Experimental results

- Ni3Bi2S2 (parkerite): melting point (measured) 688 °C
- OsO3F2: melting point (measured) 172 °C
- LiBO2(H2O)8 (partly incongruent): melting point (measured) 47 °C
- Rb2TeI6: melting point (measured) 484 °C
- Bi2Se3 (rhombohedral): melting point (measured) 710 °C
- Ca3(PO4)2: melting point (measured) 1820 °C
- NH2OH(HCl) (monoclinic): melting point (measured) 151 °C
- HI(H2O)4: melting point (measured) -36 °C
- LiAlSi2O6 (β-spodumene, congruent): melting point (measured) 1420 °C
- Al2O3: melting point (measured) 2040 °C
- BaS: melting point (measured) 2230 °C
- Nb2N (hexagonal): melting point (measured) 2400 °C
- Al6Si2O13 (mullite, incongruent): melting point (measured) 1850 °C
- Ac (cubic): melting point (measured) 1050 °C
- SrF2: melting point (measured) 1470 °C
- Li2Te: melting point (measured) 1200 °C
- LiSr8 (incongruent): melting point (measured) 497 °C
- MoC (α, congruent): melting point (measured) 2600 °C
- LaTe: melting point (measured) 1720 °C
- Ba2.62Pb1.38Sb4S10 (congruent): melting point (measured) 749 °C
- B10H16: melting point (measured) 196 °C
- TiB2: melting point (measured) 3220 °C
- Al(ClO4)3(H2O)6: melting point (measured) 121 °C
- P4S10: melting point (measured) 280 °C